Experiments find that CaAl2Si4O12(H2O)2 (wairakite, 298 K) has a formation enthalpy of -6608 kJ/mol.

Experiments find that WO3 (298 K) has a formation enthalpy of -841 kJ/mol.

Experiment gives ZnCO3 (smithsonite, 298.15 K) a formation enthalpy of -817 kJ/mol.

Experiments find that Li8ZrO6 (298 K) has a formation enthalpy of -3564.8 kJ/mol.

Experiment gives SiO2 (low quartz (α), 298 K) a formation enthalpy of -910.7 kJ/mol.

Experiment gives GaAs (298 K) a formation enthalpy of -81.63 kJ/mol.

Experiments find that Fe2N (298 K) has a formation enthalpy of -3.8 kJ/mol.

Experiments find that Cr3C2 (298 K) has a formation enthalpy of -85.4 kJ/mol.